compound & method & Young's modulus [GPa] \\
\hline
Be17Nb2 (polycrystal, rhombohedral) & experiment & 320 \\
ZrC (ceramic, 98% dense) & experiment & 464 \\
Cu (annealed ETP copper C11000) & experiment & 117 \\
MgAl2O4 (spinel, 298 K) & experiment & 260 \\